Researchers measured SiC (P63mc, 6H, n-type, CVD tungsten, before annealing, with W, 298 K) and found that its Schottky barrier for electrons is 0.87 eV. When Si (n-type, with Mn11Si19) is measured, the Schottky barrier for electrons is 0.72 eV. Researchers measured SiC (P63mc, 6H, n-type, with Ni, 300 K) and found that its Schottky barrier for electrons is 1.2 eV. When GaAs ((111) face, n-type, CE surface, with Au, 300 K) is measured, the Schottky barrier for electrons is 0.9 eV. Researchers measured Si ((100) face, n-type, flat epitaxial interface, 6-fold coordinated Ni, with NiSi2) and found that its Schottky barrier for electrons is 0.4 eV. Researchers measured GaN ((01-10) face, n-type, UHV cleaved, with Ag) and found that its Schottky barrier for electrons is 0.95 eV. Researchers measured GaAs ((100) face, 1e+17 carriers per cm³, n-type, Te-doped, native oxide layer at interface, with Al) and found that its Schottky barrier for electrons is 0.59 eV. Researchers measured Si (n-type, approximate, with Ti, 300 K) and found that its Schottky barrier for electrons is 0.5 eV.